{"formula": "YFe2O4 (R-3m, YbFe2O4 type, for Y-O)", "source": "experimental", "bond length [Å]": 2.269}
{"formula": "V (bcc, for V-V)", "source": "experimental", "bond length [Å]": 2.63}
{"formula": "Ca2Sb (I4mm, shortest Ca-Sb distance, for Ca-Sb)", "source": "experimental", "bond length [Å]": 3.14}
{"formula": "Re (P63/mmc, A3 (hexagonal closest-packed), for Re-Re)", "source": "experimental", "bond length [Å]": 2.735}
{"formula": "MnF3 (C2/c, powder, monoclinic, VF3 type, longest of three pairs in distorted octahedron, for Mn-F, 291 K)", "source": "experimental", "bond length [Å]": 2.09}
{"formula": "AlN (Fm-3m, powder, rock-salt (B1), for Al-N)", "source": "experimental", "bond length [Å]": 2.023}
{"formula": "NaAlSi3O8 (high albite, mean over T2O tetrahedron, disordered Si/Al, Amelia, for (Si,Al)-O)", "source": "experimental", "bond length [Å]": 1.639}
{"formula": "Fe2SiO4 (Pnma, fayalite (olivine), mean octahedral M-O distance, for Fe-O)", "source": "experimental", "bond length [Å]": 2.168}